{"formula": "FeOOH (goethite, imperfect compensation, small net moment)", "source": "experimental", "magnetic order": "antiferromagnetic"}
{"formula": "MnPSe3", "source": "experimental", "magnetic order": "antiferromagnetic"}
{"formula": "Pb0.95Sr0.05Mn0.5Ta0.5O3 (perovskite)", "source": "experimental", "magnetic order": "ferromagnetic"}
{"formula": "Na3Ni2SbO6 (zigzag, quasi-two-dimensional, easy-axis)", "source": "experimental", "magnetic order": "antiferromagnetic"}